Values from experiment

formula, source, Debye temperature [K]
"InSb (F-43m, zincblende)", experimental, 160
"Hg (solid, from heat capacity near half the Debye temperature, calorimetric)", experimental, 100
"H2 (solid, solid parahydrogen)", experimental, 116
Os (hexagonal), experimental, 400
"Ge (Fd-3m, diamond, low-temperature limit, calorimetric)", experimental, 363
"MgB2 (polycrystal, calorimetric)", experimental, 965
"Cu (from elastic constants measured near 0 K, elastic)", experimental, 344
"Ag (limit at 0 K, calorimetric)", experimental, 226.6